Task: give the experimental result for BiFeO3 (R3c, ceramic, rhombohedrally distorted perovskite, 298 K).
Answer: unit cell a = 5.58 Å, c = 13.87 Å